Values from experiment

composition & method & heat capacity [cal/(mol K)] \\
\hline
Fe (average over range, 273 to 303 K) & experiment & 6 \\
Ca (solid I, 298 K) & experiment & 6.3 \\
PbO2 (mean value over a temperature interval, 297 K) & experiment & 16 \\
UO2F2 (298 K) & experiment & 25 \\